Reported measurements

Cu0.9025Zn0.0975 (293 K) | experimental | resistivity 3.8 μΩ cm
Al (bulk) | experimental | resistivity 2.7 μΩ cm
V (78.2 K) | experimental | resistivity 2.3 μΩ cm
NbGe2 (polycrystal, hot-pressed) | experimental | resistivity 118 μΩ cm
Pu (γ, temperature not stated; high-temperature phases above room temperature) | experimental | resistivity 115 μΩ cm
NbB (orthorhombic, 298 K) | experimental | resistivity 64 μΩ cm
Tl (291 K) | experimental | resistivity 18 μΩ cm
Li (conductivity, 194.9 K) | experimental | resistivity 5.4 μΩ cm
Ga (orthorhombic, along c, 273 K) | experimental | resistivity 50 μΩ cm
Au (Fm-3m, fcc, 300 K) | experimental | resistivity 2.2 μΩ cm
Cu0.9Ni0.1 (strained or annealed, 77 K) | experimental | resistivity 13 μΩ cm
Tl (273 K) | experimental | resistivity 16 μΩ cm
Li (conductivity, 86 K) | experimental | resistivity 1.3 μΩ cm
Tb (293 K) | experimental | resistivity 107 μΩ cm
Cu (conductivity, commercial purity Cu-ETP) | experimental | resistivity 1.8 μΩ cm
Zn (in the basal plane, 298 K) | experimental | resistivity 5.4 μΩ cm
C8K (stage 1 graphite intercalation compound, in the basal plane) | experimental | resistivity 11 μΩ cm
ZrC (298 K) | experimental | resistivity 70 μΩ cm
Gd (hcp, 298 K) | experimental | resistivity 131 μΩ cm
C (graphite, artificial pyrolytic graphite, in the basal plane, 293 K) | experimental | resistivity 44 μΩ cm
Rh (fcc, 273 K) | experimental | resistivity 4.3 μΩ cm
Ni (99.8% purity, commercial grade) | experimental | resistivity 8 μΩ cm
Co (electrical conductivity, 298 K) | experimental | resistivity 5.3 μΩ cm
Zn (hexagonal) | experimental | resistivity 5.7 μΩ cm